Laboratory data

- GaN (P63mc, wurtzite, 300 K): band gap (lab-measured) 3.5 eV
- CuInSe2 (298 K): band gap (lab-measured) 1.04 eV
- K6Ta10.8O30: band gap (lab-measured) 3.76 eV
- CuGaSe2 (A exciton series limit, low temperature, exciton reflectivity): band gap (lab-measured) 1.77 eV